Laboratory data

Na4(UO2)(CO3)3 (čejkaite) was studied experimentally, and its monoclinic angle β equals 91.404 °.
As measured, NaAl2(AlSi3O10)(OH)2 (paragonite-1M) is found to have a monoclinic angle β of 98.87 °.
As measured, Ca0.5Mg0.5Al2Si2O8 (hollandite type, I2/m setting) is found to have a monoclinic angle β of 90.47 °.
ZrO2 (monoclinic, 537 K) was studied experimentally, and its monoclinic angle β equals 99.18 °.
As measured, MoCl5 (monoclinic) is found to have a monoclinic angle β of 95.7 °.
As measured, As2O3 (claudetite) is found to have a monoclinic angle β of 94 °.
C(N3)3SbCl6 was studied experimentally, and its monoclinic angle β equals 113.4 °.
As measured, PdGeS3 (monoclinic) is found to have a monoclinic angle β of 106.58 °.